Cs2SnAs2Se9 exhibits a gap of 1.45 eV.

CsCdDySe3 is known to have a gap of 2.57 eV.